Experimental results

Researchers measured Au (fcc, intrinsic) and found that its stacking-fault energy is 0.032 J/m².
When Ag0.925Mn0.075 (intrinsic fault, 298 K) is measured, the stacking-fault energy is 0.021 J/m².
When Co (P63/mmc, hcp (ε), 643 K) is measured, the stacking-fault energy is 0.0205 J/m².
Researchers measured Mg (P63/mmc, hcp, basal plane, approximate value) and found that its stacking-fault energy is 0.05 J/m².
When Ni (intrinsic fault, 298 K) is measured, the stacking-fault energy is 0.128 J/m².
Researchers measured Pt (intrinsic fault, 298 K) and found that its stacking-fault energy is 0.322 J/m².
When Al (intrinsic fault) is measured, the stacking-fault energy is 0.135 J/m².
Researchers measured Si (Fd-3m, diamond cubic, intrinsic fault) and found that its stacking-fault energy is 0.069 J/m².
When Si is measured, the stacking-fault energy is 0.06 J/m².
Researchers measured Ge (Fd-3m, diamond cubic, intrinsic) and found that its stacking-fault energy is 0.078 J/m².
Researchers measured Mg and found that its stacking-fault energy is 0.078 J/m².
When NiCo (powder) is measured, the stacking-fault energy is 0.0408 J/m².